Reported measurements

In the laboratory, CdBrI shows a unit cell of a = 4.11 Å, c = 39.75 Å.
According to lab measurements, Cs2CuCl2.6Br1.4 (I4/mmm, tetragonal, 298 K) has a unit cell of a = 5.27 Å, c = 16.66 Å.